According to lab measurements, CuO has a Néel temperature of 226 K.

According to lab measurements, Nd0.5Sr0.5MnO3 (CE-type, first-order, coincides with charge ordering) has a Néel temperature of 155 K.

According to lab measurements, Mn3Sn has a Néel temperature of 420 K.

In the laboratory, ErAs shows a Néel temperature of 3.5 K.

According to lab measurements, RbMnF3 (cubic perovskite) has a Néel temperature of 82.96 K.

In the laboratory, Tb2O3 shows a Néel temperature of 2 K.

According to lab measurements, YCr0.15Fe0.85O3 (canted, weak ferromagnet) has a Néel temperature of 510 K.

According to lab measurements, PuF3 (LaF3 type) has a Néel temperature of 9 K.

In the laboratory, CuFeS2 (chalcopyrite) shows a Néel temperature of 825 K.

According to lab measurements, MnRh (approximate) has a Néel temperature of 170 K.

In the laboratory, ErMnO3 (P63cm, powder, hexagonal) shows a Néel temperature of 80 K.

In the laboratory, Sm (R-3m, α, Sm type, cubic sites) shows a Néel temperature of 14 K.

In the laboratory, KVF3 (perovskite) shows a Néel temperature of 120 K.

According to lab measurements, V2.6Te4 has a Néel temperature of 52 K.

In the laboratory, Ca2MnO4 (K2NiF4 type) shows a Néel temperature of 114 K.

According to lab measurements, FeTiO3 (corundum structure) has a Néel temperature of 58 K.